compound, source, elastic constant C15 [GPa]
"BiB3O6 (α, 298 K)", experimental, -32
"KAlSi3O8 (microcline, treated as monoclinic, 298 K)", experimental, -0.2
"Li2SO4(H2O) (monoclinic, 298 K)", experimental, -1.96
"KAlSi3O8 (microcline, 298 K)", experimental, -3.3